Experimental results

K2NaPdF6 (2p3/2, for K) was studied experimentally, and its core-level binding energy equals 293 eV.
As measured, PrBa0.5Sr0.5Co2O5 (Pm-3m, cubic perovskite, 1s, lattice oxygen; oxygen content 5+delta; one value for Ba-deficient series x=0-0.08, for O) is found to have a core-level binding energy of 528.1 eV.
Mo (2s, for Mo) was studied experimentally, and its core-level binding energy equals 2866 eV.
As measured, Bi (3d3/2, for Bi) is found to have a core-level binding energy of 2687 eV.
Ta2O5 (film, 4f7/2, FCAD film, C 1s at 285 eV, for Ta) was studied experimentally, and its core-level binding energy equals 26 eV.
CuO (film, monoclinic, 2p3/2, for Cu) was studied experimentally, and its core-level binding energy equals 934.4 eV.
As measured, TiO2 (I41/amd, film, anatase, 2p3/2, C 1s reference at 285.0 eV, for Ti) is found to have a core-level binding energy of 458.4 eV.
As measured, Li2B4O7 (O 2s, relative to Fermi level, corrected for charging, for O, 623 K) is found to have a core-level binding energy of 26 eV.